| compound | breakdown field [MV/cm], measured |
|---|---|
| SiO2 (amorphous, film, CVD from SiH4 + O2 at 450 C, contains H) | 8 |
| Si (diamond structure, 298 K) | 0.3 |
| SiO2 (amorphous, film, deposited from SiCl2H2 + N2O at 900 C, contains Cl) | 10 |
| SrTiO3 (film, film with permittivity 50) | 3 |